Values from experiment

Sn1.03S (Pnma, film, herzenbergite, orthorhombic, direct Tauc plot; near-stoichiometric film heated at 400 C, Tauc plot) | lab-measured | optical gap 1.3 eV